Experimental results

According to lab measurements, RbBr (4 K) has an electronic permittivity of 2.3.
In the laboratory, CdSe (P63mc, wurtzite, direction not indicated, 300 K) shows an electronic permittivity of 6.1.
In the laboratory, KI (squared refractive index extrapolated from visible to infinite wavelength) shows an electronic permittivity of 2.6.
In the laboratory, NaF (Fm-3m, rocksalt, long-wavelength electronic) shows an electronic permittivity of 1.7.